CoSO4 | lab-measured | magnetic order antiferromagnetic
KCrF3 (perovskite) | lab-measured | magnetic order antiferromagnetic
La2CuO4 (simple two-sublattice) | lab-measured | magnetic order antiferromagnetic
Gd3Co11B4 (P6/mmm) | lab-measured | magnetic order ferrimagnetic
Fe2Si4O10(OH)2 (ferripyrophyllite) | lab-measured | magnetic order antiferromagnetic
MnAu (ordered phase) | lab-measured | magnetic order antiferromagnetic
Ce (c-axis) | lab-measured | magnetic order antiferromagnetic
EuTe (AF-II phase, zero field, 2 K) | lab-measured | magnetic order antiferromagnetic
DyCrO3 (distorted perovskite, slightly canted) | lab-measured | magnetic order antiferromagnetic
LuCr(CN)6(H2O)4 (orthorhombic) | lab-measured | magnetic order antiferromagnetic
LaFeO3 (canted spins, weak ferromagnetism) | lab-measured | magnetic order antiferromagnetic
FeO (wüstite, nonstoichiometric Fe1-xO) | lab-measured | magnetic order antiferromagnetic
EuTiO3 (cubic perovskite, G-type, below 5.3 K) | lab-measured | magnetic order antiferromagnetic
BaFe2As2 (orthorhombic) | lab-measured | magnetic order antiferromagnetic
FeO (at low temperatures) | lab-measured | magnetic order antiferromagnetic
CrF2 (P21/c, monoclinic distorted rutile) | lab-measured | magnetic order antiferromagnetic